Values from experiment

compound	refractive index (lab-measured)
Y3Al5O12 (Ia-3d, at 1078.5 nm, garnet)	1.8
CsLu(SO4)2(H2O)4 (P21/c, at 665 nm, greatest principal value)	1.6